Reported measurements

CaMgSi2O6 (ceramic, at 1 MHz, 93.5% dense, not porosity corrected) | measured | static permittivity 9.11
Ba3ZnTa2O9 (ceramic, perovskite, at 7 GHz) | measured | static permittivity 29
CdS (P63mc, wurtzite, one of two listed values) | measured | static permittivity 9.12
InSb | measured | static permittivity 17.8
Ca2Nb2O7 (at 50 MHz, approximate, along b, 298 K) | measured | static permittivity 45
AlN (wurtzite) | measured | static permittivity 9.14
Ba0.42Sr0.58Ti0.7Ga0.15Ta0.15O3 (ceramic, cubic perovskite solid solution, at 2.49 GHz, 88% dense) | measured | static permittivity 236.9
Co(NH4)2(SO4)2(H2O)6 (along a) | measured | static permittivity 6.13
SrTiO3 (Pm-3m, cubic perovskite, bulk, 298 K) | measured | static permittivity 300
SiO2 (amorphous, 298 K) | measured | static permittivity 3.807
InSb (cubic -43m, constant stress (free)) | measured | static permittivity 17.7
BaTiO3 (constant stress, [111]-poled, engineered domains, domain size 15 um, along [111]) | measured | static permittivity 2853
Bi0.5Pb0.5Sm0.05Fe0.45Ti0.5O3 (ceramic, tetragonal perovskite, at 10 kHz, 298 K) | measured | static permittivity 489.27
GaAs (at 10 GHz, resistivity 1e7 ohm cm) | measured | static permittivity 12.3
LaLuO3 (film, ALD gate dielectric) | measured | static permittivity 30
CaSO4(H2O)2 (C2/c, gypsum) | measured | static permittivity 6.83